Values from experiment

Task: give the experimental result for YCl3 (for Y-Cl).
Answer: bond length 2.6 Å

Q: What bond length has been measured for NbF5 (mean of the 4 short bonds in MF6 octahedra, for Nb-F)?
A: 1.8 Å.

Q: What bond length has been measured for K2ReOCl5 (halogen trans to O, for Re-Cl)?
A: 2.5 Å.

Q: What bond length has been measured for Fe2O3 (γ, maghemite, defect inverse spinel, tetrahedral site, for Fe-O)?
A: 1.9 Å.

Q: What bond length has been measured for CaCl2 (rutile type, four of the six M-X bonds, for Ca-Cl)?
A: 2.7 Å.

Task: give the experimental result for NaF (Fm-3m, villiaumite, six equal cation-anion distances, for Na-F).
Answer: bond length 2.3 Å

Q: What bond length has been measured for Hf (P63/mmc, α, for Hf-Hf, 293 K)?
A: 3.1 Å.

Q: What bond length has been measured for SrSi2 (I41/amd, α-ThSi2 type, high-pressure high-temperature synthesised form, for Si-Si)?
A: 2.4 Å.

Q: What bond length has been measured for NH4Cd(PO3OH)(OH) (Pnma, for P-O)?
A: 1.5 Å.

Task: give the experimental result for CdI2 (CdX2 type, for Cd-I).
Answer: bond length 3 Å

Task: give the experimental result for In2Ni21P6 (Fm-3m, Cr23C6 type, for In-Ni).
Answer: bond length 2.6 Å

Q: What bond length has been measured for SiO2 (amorphous, lechatelierite, average Si-O distance, for Si-O)?
A: 1.6 Å.